Reported measurements

Si ((111) face, 1683 K) by measurement -> surface energy 1.08 J/m²
ZnTe ((110) face, fracture energy) by measurement -> surface energy 0.56 J/m²
BaF2 ((111) face, 77 K) by measurement -> surface energy 0.28 J/m²
NaCl (fracture surface energy, in liquid nitrogen, 77 K) by measurement -> surface energy 0.3 J/m²
NaCl ((100) face, in liquid N2, 77 K) by measurement -> surface energy 0.32 J/m²
MgO (Fm-3m, (100) face, rock-salt, 298 K) by measurement -> surface energy 1.5 J/m²
SiO2 ((10-10) face, quartz, fracture surface energy, may include dissipation) by measurement -> surface energy 1.03 J/m²
CaCO3 (fracture surface energy, in liquid nitrogen, 77 K) by measurement -> surface energy 0.3 J/m²